composition, source, resistivity [μΩ cm]
"Pu (δ, temperature not stated; high-temperature phases above room temperature)", lab-measured, 108
"Ti4AlN2.9 (413 MAX phase, 300 K)", lab-measured, 261
"Mo (Im-3m, bcc, 293 K)", lab-measured, 5.14
"Cu (soft (annealed), 293 K)", lab-measured, 1.68
"Bi (R-3m, A7, 273 K)", lab-measured, 106.8
"Pd0.6Ag0.4 (solid-solution alloy, nominal 60Pd-40Ag, 293 K)", lab-measured, 42
"PbO2 (P42/mnm, β)", lab-measured, 96
"Be (hexagonal, 293 K)", lab-measured, 4.2
"LaB6 (powder, 298 K)", lab-measured, 9.1
"Al0.994Si0.006 (polycrystal, solid solution, solution treated at 500 C and water quenched, 293 K)", lab-measured, 3.08
Ti (99.8-99.9% pure), lab-measured, 42
"Sb (electrical conductivity, 273 K)", lab-measured, 35.7
"Th (ideal, residual resistivity subtracted, 273 K)", lab-measured, 14
Fe (77 K), lab-measured, 0.66
Mg (electrical conductivity), lab-measured, 4.5
Al (293 K), lab-measured, 2.68